compound, source, electron mobility [cm²/(V s)]
"ZnO (melt-grown, n-type, Hall, 100 K)", lab-measured, 430
"Ge (n-type, 35 ohm cm, low-pressure limit, 298 K)", lab-measured, 3900